- ZrB2 (approximate): melting point (measured) 3200 °C
- ZrF4 (sublimes at 903 C): melting point (measured) 932 °C
- Cu2CoGeS4 (tetragonal, congruent): melting point (measured) 1031 °C
- BeCl2: melting point (measured) 430 °C
- Mo3Si (cubic): melting point (measured) 2025 °C
- Al2O3 (R-3c, corundum, Cr-doped laser crystal): melting point (measured) 2040 °C
- Tc: melting point (measured) 2204 °C
- NaNO3: melting point (measured) 306.2 °C
- CdIn2Te4 (incongruent, peritectic): melting point (measured) 785 °C
- BaBiBO4 (melting endotherm; liquidus higher, at 760 C): melting point (measured) 680 °C
- HgCl (tetragonal): melting point (measured) 543 °C
- La (γ, bcc): melting point (measured) 918 °C
- Ca3SiO5 (incongruent, to CaO and liquid): melting point (measured) 2065 °C
- Mn3Si (high-temperature phase): melting point (measured) 1070 °C
- CaAl12O19: melting point (measured) 1840 °C
- Ni2Ta (incongruent): melting point (measured) 1405 °C